When BiVO4 (powder, monoclinic scheelite, calcined at 700 C, minor tetragonal phase present) is measured, the unit cell is a = 5.16 Å, b = 11.72 Å, c = 5.14 Å.
When MgCr2O4 (Fd-3m, spinel) is measured, the unit cell is a = 8.34 Å.
When CdSnO3 (R-3, ilmenite, 298 K) is measured, the unit cell is a = 5.45 Å, c = 14.96 Å.
When SrK2P2O7 is measured, the unit cell is a = 9.17 Å, b = 5.71 Å, c = 14.72 Å.
Researchers measured Ca3SiO5 (pseudo-hexagonal, idealised pseudo-cell, true structure slightly distorted) and found that its unit cell is a = 7 Å.
When Na8(OH)2(H2O)2Al6Si6O24 (P63, cancrinite type) is measured, the unit cell is a = 12.73 Å, c = 5.18 Å.
Researchers measured Be2SiO4 (phenacite) and found that its unit cell is a = 12.4 Å, c = 8.24 Å.
When Mn8S2Be6Si6O24 (P-43n, helvite) is measured, the unit cell is a = 8.29 Å.
Researchers measured Co(NH3)6ZnCl4Cl and found that its unit cell is a = 21.22 Å, b = 7.65 Å, c = 8.11 Å.
Researchers measured TaB (γ, oC8) and found that its unit cell is a = 3.28 Å.
When TiSe2 (P-3m1, CdI2 type) is measured, the unit cell is c = 6.01 Å.
Researchers measured Ca3Al2Ge3O12 (Ia-3d, powder, garnet) and found that its unit cell is a = 12.11 Å.